Laboratory data

Experiments find that Ga2Se3 (298 K) has a standard entropy of 184 J/(mol K).
Experiments find that ZnI2 (298 K) has a standard entropy of 161.08 J/(mol K).
Experiment gives ZnCO3 (298 K) a standard entropy of 82 J/(mol K).
Experiment gives UO2(NO3)2(H2O)6 (298 K) a standard entropy of 506 J/(mol K).